{"formula": "Cr (treated as isotropic solid)", "source": "experimental", "shear modulus [GPa]": 121}
{"formula": "Co (ε, hexagonal)", "source": "experimental", "shear modulus [GPa]": 76}
{"formula": "C (Fd-3m, diamond)", "source": "experimental", "shear modulus [GPa]": 533.4}
{"formula": "U", "source": "experimental", "shear modulus [GPa]": 73.5}